Reported measurements

In the laboratory, TeO2 (P43212, paratellurite) shows a density of 6.018 g/cm³.
In the laboratory, KNa2B3Si12O30 (poudretteite) shows a density of 2.53 g/cm³.
In the laboratory, Cr2O3 (eskolaite) shows a density of 5.225 g/cm³.
In the laboratory, FeS2 (Pa-3, pyrite) shows a density of 5.1 g/cm³.
According to lab measurements, KInSnSe4 (α, tetragonal) has a density of 4.353 g/cm³.
According to lab measurements, Na2HPO4(H2O)12 has a density of 1.5 g/cm³.
In the laboratory, CdHo2S4 (Fd-3m, spinel, directly measured density) shows a density of 5.28 g/cm³.
According to lab measurements, Pb8Zn3Cu(OH)16(SO4)4(H2O)4 (cuprocherokeeite, calculated from X-ray cell) has a density of 5.032 g/cm³.
In the laboratory, TiO2 (I41/amd, anatase) shows a density of 3.85 g/cm³.
In the laboratory, Pt (thermocouple wire, >99.99% Pt, 293 K) shows a density of 21.4 g/cm³.
In the laboratory, Mg(H2PO2)2(H2O)6 (cubic) shows a density of 1.59 g/cm³.
According to lab measurements, Ta4AlC3 has a density of 13.18 g/cm³.